Table 7. Band gap of some solids
Material	E_g (eV)
LaZnAsO	1.5
CZSiS	3.04
Na2ZnGe2S6	3.25
Ag0.25Zn0.75	0